Experimental results

Co3S4 (Fd-3m, linnaeite, 50 g load) | measured | Vickers hardness 492 kgf/mm²
Mo2B5 (VHN50) | measured | Vickers hardness 2350 kgf/mm²